When SrI2 (for Sr-I) is measured, the bond length is 3.4 Å. When Ba8Pt4Yb3O17.5 (Pm-3m, shortest Yb-O, for Yb-O) is measured, the bond length is 2.1 Å. Researchers measured PbFe0.5333W0.2667Ti0.2O3 (ceramic, local tetragonal model, 4 longer W-O bonds, for W-O, 297 K) and found that its bond length is 1.9 Å. When MgSO4(H2O)6 (shortest metal-oxygen distance in octahedron, for Mg-O) is measured, the bond length is 2 Å. When KNa2AuO2 (Pnnm, for Au-O) is measured, the bond length is 2 Å. When NbS2Cl2 (mean S-S distance within S2 groups, for S-S) is measured, the bond length is 2 Å. When Ca19MgNa2(PO4)14 (R3c, powder, mean over 8-coordinated Ca2 site, for Ca-O) is measured, the bond length is 2.5 Å. When ReO3 (ReO3 type, for Re-O) is measured, the bond length is 1.9 Å. Researchers measured CuGaO2 (R-3m, delafossite, for Ga-O) and found that its bond length is 2 Å. Researchers measured Zn2Mn(OH)2SiO4 (mean Si-O distance in the silicate tetrahedra, for Si-O) and found that its bond length is 1.6 Å. Researchers measured TiO2 (Pbca, brookite, Ti-O(Ic) bond, for Ti-O, 898 K) and found that its bond length is 2 Å. Researchers measured EuF2 (Fm-3m, fluorite, for Eu-F) and found that its bond length is 2.5 Å.